By experiment, one obtains for Pt (solidification temperature at 101325 Pa) a melting point of 2042 K.

By experiment, one obtains for K2HPO4(H2O)6 (congruent) a melting point of 286 K.

Measurements on Sn yield a melting point of 505.4 K.

By experiment, one obtains for Pr2(WO4)3 (C2/c, monoclinic) a melting point of 1383 K.

Measurements on Os yield a melting point of 3325 K.

Measurements on CO (solid) yield a melting point of 68.16 K.

By experiment, one obtains for YbCl3 (γ) a melting point of 1127 K.

By experiment, one obtains for SnCl2 a melting point of 521 K.

By experiment, one obtains for Xe (Fm-3m, fcc, triple point) a melting point of 161.39 K.

By experiment, one obtains for ZnO a melting point of 2243 K.

By experiment, one obtains for GdAlO3 (perovskite) a melting point of 2303 K.

By experiment, one obtains for GaAs a melting point of 1510 K.

By experiment, one obtains for MgBr2 (trigonal) a melting point of 983 K.

Measurements on I2 yield a melting point of 387.4 K.

Measurements on CuNa2(PO3)4 (congruent) yield a melting point of 983 K.

Measurements on H2 (solid, normal H2 (75% ortho), under own vapour pressure) yield a melting point of 13.96 K.

Measurements on W2B5 (hexagonal, congruent) yield a melting point of 2638 K.

By experiment, one obtains for Ca2SiO4 (α (bredigite)) a melting point of 2403 K.

Measurements on H2 (hcp) yield a melting point of 13.95 K.

By experiment, one obtains for Cu3Au a melting point of 1223 K.

Measurements on F2 (solid, triple point) yield a melting point of 53.54 K.

By experiment, one obtains for PtTe2 a melting point of 1473.2 K.

By experiment, one obtains for CuBr (α) a melting point of 761 K.

Measurements on HfO2 yield a melting point of 3183 K.

By experiment, one obtains for Al (temperature on IPTS-68 scale) a melting point of 933.61 K.

By experiment, one obtains for ZrC a melting point of 3800 K.

By experiment, one obtains for Cu2GeS3 (melting or peritectic decomposition) a melting point of 1229 K.

By experiment, one obtains for ZrC (Fm-3m, B1) a melting point of 3690 K.

Measurements on ZnSe (F-43m, zincblende) yield a melting point of 1799 K.

By experiment, one obtains for PH3 (I) a melting point of 139.35 K.

By experiment, one obtains for AlSb a melting point of 1356 K.

By experiment, one obtains for LaAl2 a melting point of 1695 K.